{"formula": "UPt3 (tiny-moment order, no specific heat anomaly, not seen by muons in better samples)", "source": "experimental", "Néel temperature [K]": 5}
{"formula": "Li2CoGeO4", "source": "experimental", "Néel temperature [K]": 13.5}
{"formula": "Gd2Ni2Mg", "source": "experimental", "Néel temperature [K]": 49}
{"formula": "Mn3Zn0.96N (polycrystal, antiperovskite)", "source": "experimental", "Néel temperature [K]": 185}